composition	elastic constant C35 (lab-measured) [GPa]
CaSO4(H2O)2 (gypsum, 298 K)	-7.5
Ca0.591Na0.409Mg0.591Al0.409Si2O6 (omphacite, hydrous, about 710 ppm water)	34.7
BiB3O6 (α, 298 K)	-70